[measured] Al (291 K): Young's modulus = 74 GPa
[measured] SiC (ceramic, hot pressed): Young's modulus = 414 GPa
[measured] Au (polycrystal, hard-drawn): Young's modulus = 81.2 GPa
[measured] Ti (P63/mmc, α (hcp), 298 K): Young's modulus = 107 GPa
[measured] Ta (Im-3m, bcc): Young's modulus = 181 GPa
[measured] C (diamond): Young's modulus = 1177 GPa
[measured] SiC (ceramic, α, pressureless-sintered dense commercial ceramic): Young's modulus = 397 GPa
[measured] SiC (ceramic, sintered, density 3.1 g/cm3): Young's modulus = 380 GPa
[measured] Cu (polycrystal, annealed): Young's modulus = 123 GPa
[measured] Cd (hcp, along c): Young's modulus = 28.8 GPa
[measured] Zr: Young's modulus = 87.87 GPa
[measured] Al (from single-crystal elastic compliances, along [111], 298 K): Young's modulus = 75.8 GPa
[measured] Cu (sheet glued on graphite, 298 K): Young's modulus = 107 GPa
[measured] Ta42Ni36Co22 (amorphous): Young's modulus = 170 GPa
[measured] Al2O3 (R-3c, polycrystal, corundum, 1473 K): Young's modulus = 364 GPa
[measured] BN (polycrystal, h-BN, textured fibre, along fibre axis, basal planes aligned with axis, annealed at 1800 C in nitrogen): Young's modulus = 285 GPa